Reported measurements

LaFeO3 (orthorhombic perovskite) by measurement -> unit cell a = 5.556 Å, b = 5.565 Å, c = 7.862 Å
EuYb2Te4 (rhombohedral EuEr2Te4 type) by measurement -> unit cell a = 7.706 Å, c = 11.862 Å